Experimental results

By experiment, one obtains for FeN0.096 (austenite (fcc), vs α-Fe at RT; all Fe without a single N neighbour; random-structure fit, for Fe) an isomer shift of -0.16 mm/s. By experiment, one obtains for Li3.74Ti2.83Fe0.13O7 (Pnma, ramsdellite, vs alpha-Fe; octahedral Fe(II), 18% subspectrum; electrochemically lithiated, for Fe) an isomer shift of 0.97 mm/s. Measurements on K4Sn(HPO3)3 (relative to α-Sn, for Sn) yield an isomer shift of 1.05 mm/s. Measurements on CaLaBaCu2.91Fe0.09O7 (P4/mmm, relative to metallic Fe at RT; doublet E, Fe clusters in Cu(1) sites, for Fe, 298 K) yield an isomer shift of -0.055 mm/s.